Reported measurements

Ni (along [100], 293 K) | experimental | longitudinal speed of sound 5.26 km/s
LiF (Fm-3m, polycrystal, NaCl structure, derived from elastic constants and density, VRH average) | experimental | longitudinal speed of sound 7.149 km/s
Nb3Sn (24.5 at.% Sn, along [110], 4.2 K) | experimental | longitudinal speed of sound 4.654 km/s
SiO2 (α-quartz, along [001]) | experimental | longitudinal speed of sound 6.32 km/s
SrF2 (Fm-3m, fluorite, Hill average of single-crystal constants, 295 K) | experimental | longitudinal speed of sound 5.248 km/s
YBa2Cu3O7 (ceramic, 300 K) | experimental | longitudinal speed of sound 4.2 km/s
Ag (plate (bulk) velocity) | experimental | longitudinal speed of sound 3.6 km/s
MgO (polycrystal, polycrystalline aggregate average) | experimental | longitudinal speed of sound 9.96 km/s